- Fe5C2 (χ (Hägg carbide), monoclinic): unit cell (lab-measured) a = 11.56 Å, b = 4.57 Å, c = 5.06 Å
- Ca5(AsO3OH)2(AsO4)2(H2O)4 (sainfeldite): unit cell (lab-measured) a = 18.78 Å, b = 9.82 Å, c = 10.19 Å
- CuY3SiS7 (hexagonal): unit cell (lab-measured) c = 5.68 Å
- TmTiO3 (powder, orthorhombic, Pbnm, 298 K): unit cell (lab-measured) a = 5.29 Å, b = 5.65 Å, c = 7.59 Å
- GaS (cubic): unit cell (lab-measured) a = 5.5 Å
- Cu8GeSe6 (hexagonal, 298 K): unit cell (lab-measured) a = 12.66 Å, c = 11.77 Å
- Ni3Al (Pm-3m, L1_2): unit cell (lab-measured) a = 3.56 Å
- Cu3(CO3)2(OH)2 (azurite): unit cell (lab-measured) a = 10.35 Å, b = 5.85 Å
- BaFeO3 (tetragonal perovskite): unit cell (lab-measured) a = 3.98 Å, c = 4.01 Å
- Bi2Sr2CaCu2O8 (tetragonal Bi-2212): unit cell (lab-measured) a = 5.39 Å, c = 30.6 Å
- MgCrF6 (R-3, LiSbF6 type): unit cell (lab-measured) a = 5.09 Å
- BaNa3CaFe14Al(PO4)12(OH)2 (sigismundite): unit cell (lab-measured) a = 16.41 Å, b = 9.95 Å, c = 24.47 Å